Task: give the experimental result for KAlSi3O8 (orthoclase, for Rb).
Answer: activation energy of diffusion 73 kcal/mol

Task: give the experimental result for Fe0.9844Si0.0156 (14C tracer, for C, 773 to 1073 K).
Answer: activation energy of diffusion 26 kcal/mol

Task: give the experimental result for Cu0.69Be0.31 (β, partial diffusion coefficient, composition approximate, for Be, 923 to 1113 K).
Answer: activation energy of diffusion 29 kcal/mol

Q: What activation energy of diffusion has been measured for Ag (Fm-3m, fcc, for Hg)?
A: 38.1 kcal/mol.

Q: What activation energy of diffusion has been measured for Ag (trace Sb, for Sb)?
A: 39.4 kcal/mol.

Task: give the experimental result for Ag0.9795Al0.0205 (polycrystal, for Ag, 973 to 1123 K).
Answer: activation energy of diffusion 42.5 kcal/mol

Task: give the experimental result for Ag0.7Zn0.3 (for Ag).
Answer: activation energy of diffusion 35.99 kcal/mol

Task: give the experimental result for Zr (polycrystal, β, for W, 1173 to 1523 K).
Answer: activation energy of diffusion 55.8 kcal/mol

Task: give the experimental result for NiO (bulk cation diffusion, for Ni).
Answer: activation energy of diffusion 61 kcal/mol

Task: give the experimental result for PbSiO3 (amorphous, for Pb, 573 to 873 K).
Answer: activation energy of diffusion 24.8 kcal/mol

Task: give the experimental result for Cu2O (for O, 1303 to 1393 K).
Answer: activation energy of diffusion 39.3 kcal/mol

Q: What activation energy of diffusion has been measured for KAlSi3O8 (low sanidine, for Ar)?
A: 47 kcal/mol.

Q: What activation energy of diffusion has been measured for Fe (Fm-3m, γ, fcc, for Fe, 1273 to 1573 K)?
A: 67 kcal/mol.

Task: give the experimental result for Mo0.1U0.9 (γ, interdiffusion, for Mo, 1123 to 1323 K).
Answer: activation energy of diffusion 56.8 kcal/mol

Q: What activation energy of diffusion has been measured for Ti0.95Nb0.05 (for Nb, 1223 to 1523 K)?
A: 29.9 kcal/mol.

Task: give the experimental result for Ti (polycrystal, β, lower-energy term of two listed, for Mn, 1173 to 1873 K).
Answer: activation energy of diffusion 33.7 kcal/mol